Values from experiment

SiC (ceramic) | experimental | Poisson's ratio 0.167
ZrO2 (cubic) | experimental | Poisson's ratio 0.32
KCl | experimental | Poisson's ratio 0.3
Ni | experimental | Poisson's ratio 0.3
Mg (298 K) | experimental | Poisson's ratio 0.31
Ir (Fm-3m, polycrystal, fcc, derived from measured elastic moduli) | experimental | Poisson's ratio 0.26
Be2C (cubic) | experimental | Poisson's ratio 0.1
Si3N4 (P63/m, β) | experimental | Poisson's ratio 0.25
Ni (Fm-3m, A1 (fcc)) | experimental | Poisson's ratio 0.304
BaSnO3 (Pm-3m, ceramic, cubic perovskite) | experimental | Poisson's ratio 0.22
Hf0.9Y0.2O2.1 (Fm-3m, fluorite, Hill average of measured single-crystal constants, 298 K) | experimental | Poisson's ratio 0.324
TbB6 (single-crystal value, equals c12/(c11+c12), along [100], 200 K) | experimental | Poisson's ratio 0.098
Al68.7Pd21.7Mn9.6 (quasicrystal) | experimental | Poisson's ratio 0.283
Bi (298 K) | experimental | Poisson's ratio 0.3
Mn2SiO4 (Pnma, olivine, Hill average of single-crystal constants, 298 K) | experimental | Poisson's ratio 0.314
Pd (polycrystal, 298 K) | experimental | Poisson's ratio 0.39
Cu (300 K) | experimental | Poisson's ratio 0.344
Pb (polycrystal, approximate, 293 K) | experimental | Poisson's ratio 0.44
Si3N4 (ceramic, reaction-bonded then HIPed, 99-100% dense) | experimental | Poisson's ratio 0.23
NaAlSi3O8 (albite, isotropic mean value for mineral) | experimental | Poisson's ratio 0.28
Si | experimental | Poisson's ratio 0.279
Ni (polycrystal, constant flux density B) | experimental | Poisson's ratio 0.3
ZnS | experimental | Poisson's ratio 0.32
Al2O3 | experimental | Poisson's ratio 0.23
As2S3 (amorphous, glass) | experimental | Poisson's ratio 0.296
Fe2SiO4 (isotropic aggregate average, 500 K) | experimental | Poisson's ratio 0.338
Fe2O3 (R-3c, polycrystal, hematite, 298 K) | experimental | Poisson's ratio 0.308
AlN | experimental | Poisson's ratio 0.31
TiZrHfBeCu0.5Ni0.5 (amorphous) | experimental | Poisson's ratio 0.351
Y (polycrystal, 298 K) | experimental | Poisson's ratio 0.24
ZrC0.964 (ceramic, hot-pressed, 3% porosity, adjusted to zero porosity, 298 K) | experimental | Poisson's ratio 0.191
Y3Al5O12 (Ia-3d, garnet, average from measured elastic constants) | experimental | Poisson's ratio 0.25